Laboratory data

As measured, MnI2 (298 K) is found to have a formation enthalpy of -243 kJ/mol.

As measured, Na2SiO3(H2O)5 is found to have a formation enthalpy of -3050 kJ/mol.